Measured properties

compound	saturation moment per atom (measured) [μB]
Co2MnSn (5 K)	1.26
DyAl2 (4.2 K)	3.21
Dy (P63/mmc, hcp)	10.33
Fe0.102Ni0.898	0.8403
Fe0.941V0.059	2.09
GdFe0.4Mn1.6 (Fd-3m, powder, C15 (MgCu2 type), 4.2 K)	1.74
NiCo (extrapolated to 0 K and infinite field, 0 K)	1.2
UFe4P12 (Im-3, filled skutterudite, magnetisation reached at 3 T, 1.9 K)	0.112
Eu2In (Pnma, Co2Si type, 5 K)	4.8
Ni2MnSb	0.825
Fe0.252Pd0.748	0.97
Ni2MnGa (L21, spontaneous magnetisation at 4.2 or 5 K)	1.04
Li1.05Fe0.85Ti1.1O4 (spinel, annealed)	0.0357
MnAs (P63/mmc, NiAs type)	1.7
MnCr2O4 (Fd-3m, spinel, net moment below Curie temperature, conical spiral structure)	0.171
GdCoAl (P63/mmc, C14)	2.33
Fe	2.2
Co	1.751
Fe3Ge (cubic)	1.65
Y3Fe62B14 (amorphous, mean per Fe, 4.2 K)	1.59
Gd2Y4Fe23H17 (Fm-3m, powder, Th6Mn23 type, about 5% unhydrided material, 4.2 K)	0.902
HgCr2S4 (Fd-3m, spinel, 4 K)	0.757
Co2MnAl (film, Heusler, epitaxial film)	1.05
Ni (extrapolated to 0 K, 0 K)	0.604
Na5Fe3F14 (chiolite, 4.2 K)	0.226
Gd0.5Y0.5Co3NiB	0.215
Y2Ni7	0.0456
Gd0.98Ho0.01Lu0.01 (hexagonal, extrapolated to 0 K with Bloch T^3/2 law, 0 K)	7.05
Eu0.96Fe4Sb12 (Im-3, filled skutterudite, printed per Eu)	0.289
LiFeTiO4 (spinel, not the sample quenched from 1000 C)	0.011
FeSi0.5Ge0.5 (P213, polycrystal, cubic FeSi type, spontaneous moment, 5 K)	0.1
Eu3Fe5O12 (Ia-3d, garnet, 0 K)	0.13